Task: give the experimental result for Y3Fe5O12 (specimen cross-section 0.63 mm2, no applied field, along [130], 3.2 K).
Answer: thermal conductivity 0.0205 W/(cm K)